Measured properties

ZnSe (theoretical density) was studied experimentally, and its density equals 5.3 g/cm³.

Al2TiO5 was studied experimentally, and its density equals 3.7 g/cm³.

As measured, Al4(SO4)(OH)10(H2O)5 (felsöbanyaite, X-ray density) is found to have a density of 2.2 g/cm³.

As measured, Pb0.97La0.03Zn0.1Nb0.2Zr0.37Ti0.33O3 (ceramic, perovskite, hot-pressed then annealed, over 99% dense) is found to have a density of 8 g/cm³.

As measured, B4C (ultimate (fully dense) density) is found to have a density of 2.5 g/cm³.

NaNO3 (soda niter) was studied experimentally, and its density equals 2.3 g/cm³.

MoCl5 (monoclinic) was studied experimentally, and its density equals 2.9 g/cm³.

Mg (close-packed hexagonal, solid at melting point, 923 K) was studied experimentally, and its density equals 1.6 g/cm³.

As measured, Sm3S2Cl(SiS4) (hexagonal, calculated from X-ray cell) is found to have a density of 4.8 g/cm³.

Ti2O3 was studied experimentally, and its density equals 4.6 g/cm³.

Na2B4O7(H2O)10 (C2/c, borax) was studied experimentally, and its density equals 1.7 g/cm³.

As measured, C (Fd-3m, diamond, from specific gravity) is found to have a density of 3.5 g/cm³.

As measured, CdLu2S4 (Fd-3m, spinel) is found to have a density of 5.9 g/cm³.

RbHSO4 (298 K) was studied experimentally, and its density equals 2.9 g/cm³.

Fe2TeO6(H2O)3 (cuzticite) was studied experimentally, and its density equals 3.9 g/cm³.

As measured, NaBr (given as specific gravity) is found to have a density of 3.2 g/cm³.

PbCl2 (298 K) was studied experimentally, and its density equals 5.9 g/cm³.

As measured, Be2C (Fm-3m, antifluorite) is found to have a density of 2.4 g/cm³.

As measured, CeN (Fm-3m, NaCl type) is found to have a density of 7.9 g/cm³.

ZnSb was studied experimentally, and its density equals 6.4 g/cm³.

As measured, Be (hexagonal, 300 K) is found to have a density of 1.9 g/cm³.

Na6ClF(SO4)2 (sulfohalite, calculated from measured cell) was studied experimentally, and its density equals 2.5 g/cm³.

As measured, Na0.75Ca0.25Al1.25Si2.75O8 (oligoclase) is found to have a density of 2.6 g/cm³.

Al2Si2O5(OH)4 (kaolinite, specific gravity of mineral) was studied experimentally, and its density equals 2.6 g/cm³.

As measured, Ir (fcc, 293 K) is found to have a density of 22 g/cm³.

As measured, Mg0.75Fe0.25Al2O4 (Fd-3m, spinel) is found to have a density of 3.8 g/cm³.

B (β-tetragonal) was studied experimentally, and its density equals 2.4 g/cm³.

As measured, Ni (99% pure, 298 K) is found to have a density of 8.8 g/cm³.

As measured, RbBiSiS4 (monoclinic, 153 K) is found to have a density of 4 g/cm³.

KAl2(AlSi3O10)(OH)2 (muscovite) was studied experimentally, and its density equals 2.8 g/cm³.

Fe0.93O (wustite) was studied experimentally, and its density equals 5.7 g/cm³.

As measured, Si (amorphous, hydrogenated a-Si:H, 298 K) is found to have a density of 2.1 g/cm³.